- SrGe2O3S2 (monoclinic): band gap (experimental) 3.73 eV
- ZnS (P63mc, wurtzite, thermal gap from conductivity at 200-500 C, dark conductivity vs temperature): band gap (experimental) 3.75 eV